Measured properties

Researchers measured UAlNi (P-62m, Fe2P type, per formula unit (one U), for U) and found that its effective paramagnetic moment is 2.2 μB.
When MnSO4 (for Mn) is measured, the effective paramagnetic moment is 5.9 μB.
Researchers measured TbFe2Al10 (Curie behaviour above 50 K, for Tb) and found that its effective paramagnetic moment is 10 μB.
Researchers measured Pr (polycrystal, for Pr) and found that its effective paramagnetic moment is 3.65 μB.
When Gd80Au20 (amorphous, for Gd) is measured, the effective paramagnetic moment is 9.37 μB.
Researchers measured CeZn5 (P6/mmm, CaCu5 type, for Ce) and found that its effective paramagnetic moment is 2.54 μB.
Researchers measured CePt5 (P6/mmm, CaCu5 type, for Ce) and found that its effective paramagnetic moment is 2.48 μB.
Researchers measured MnSO4(H2O) (powder, for Mn) and found that its effective paramagnetic moment is 5.74 μB.
Researchers measured UGe2 (ZrSi2 type, for U) and found that its effective paramagnetic moment is 3.03 μB.
When DyAlO3 (powder, Curie-Weiss fit from 310 K to about 600 K, for Dy) is measured, the effective paramagnetic moment is 10.76 μB.
When YbNi (for Yb) is measured, the effective paramagnetic moment is 4.5 μB.
When CeRh4Sb9Sn3 (Im-3, filled skutterudite, for Ce, 100 to 200 K) is measured, the effective paramagnetic moment is 2.7 μB.
When TmN (for Tm) is measured, the effective paramagnetic moment is 7.6 μB.
When U2Ga3 (orthorhombic, for U) is measured, the effective paramagnetic moment is 3 μB.
Researchers measured YbC2 (for Yb, 70 to 400 K) and found that its effective paramagnetic moment is 3.69 μB.
When K3Mn(CN)6 (low-spin, for Mn, 300 K) is measured, the effective paramagnetic moment is 3.5 μB.